Measured properties

- RbFeF4 (α): Néel temperature (measured) 133.57 K
- La2CuO4 (approximate typical value): Néel temperature (measured) 300 K
- Fe (Fm-3m, γ (fcc), large fcc precipitates in Cu matrix): Néel temperature (measured) 67 K
- MnO (Fm-3m, rocksalt, both powder and single crystal): Néel temperature (measured) 118 K
- CeCoGe3 (highest of three successive AFM transitions): Néel temperature (measured) 21 K
- RbFeCl3 (three-dimensional ordering of chain compound): Néel temperature (measured) 2.45 K
- Cd2Os2O7 (Fd-3m, pyrochlore, onset of k = 0 magnetic order, coincides with metal-insulator transition): Néel temperature (measured) 227 K
- CrS: Néel temperature (measured) 460 K
- GdAuSn (P63/mmc, CaIn2 type): Néel temperature (measured) 35 K
- MnCl2(H2O)4: Néel temperature (measured) 1.622 K
- Cr1.8Fe0.2O3: Néel temperature (measured) 247 K
- PrNiO3 (film, on cooling, first-order with hysteresis): Néel temperature (measured) 90 K
- Dy2ZrS5 (powder): Néel temperature (measured) 5.24 K
- YBa2Cu3O6.2 (approximate): Néel temperature (measured) 300 K
- NaFeAs (111 type, spin-density-wave transition): Néel temperature (measured) 41 K
- CaIrO3 (Cmcm, post-perovskite): Néel temperature (measured) 110 K
- Ca2MnO4 (K2NiF4 type, weak ferromagnetism appears at ordering): Néel temperature (measured) 114 K
- Ce3Pd20Si6 (Fm-3m, Cr23C6 type, lower of two transitions, sample dependent): Néel temperature (measured) 0.23 K
- Sc2MnRh5B2: Néel temperature (measured) 130 K
- AgFeO2 (powder, onset of collinear spin density wave, mixed hexagonal and rhombohedral polytypes): Néel temperature (measured) 16 K
- CeRh2Si2: Néel temperature (measured) 36 K
- Sm (R-3m, α, Sm type, hexagonal sites): Néel temperature (measured) 109 K
- Cu(NH3)4(NO3)2 (3D interchain ordering of antiferromagnetic chains): Néel temperature (measured) 0.15 K
- DyFeO3 (Dy sublattice ordering): Néel temperature (measured) 3.7 K
- NdPt1.5Au0.6B2C (approximate): Néel temperature (measured) 1.7 K
- UN: Néel temperature (measured) 52 K
- HoRh2Si2 (I4/mmm, ThCr2Si2 type, upper transition TN1, at 0.01 T along [001]): Néel temperature (measured) 29.1 K
- NaMnF3: Néel temperature (measured) 66.2 K
- LaMn2Si2 (I4/mmm, ThCr2Si2 type, in-plane antiferromagnetic order above the Curie temperature): Néel temperature (measured) 470 K
- La2CuO4 (highest among samples of varied oxygen content): Néel temperature (measured) 300 K
- PrBa2Cu3O7 (ordering of the Pr sublattice): Néel temperature (measured) 17.5 K
- TbMn2O5 (Mn sublattice ordering): Néel temperature (measured) 43 K